Measured properties

Measurements on Ge (cubic, average) yield a linear thermal expansion coefficient of 6.2 10⁻⁶/K. By experiment, one obtains for Si3N4 (whiskers) a linear thermal expansion coefficient of 3 10⁻⁶/K.